Laboratory data

Task: give the experimental result for Ca2Y(AsO4)(WO4)2 (I41/a, paraniite-(Y), calculated from X-ray cell).
Answer: density 5.95 g/cm³

Q: What density has been measured for K2PtI6 (cubic)?
A: 5.18 g/cm³.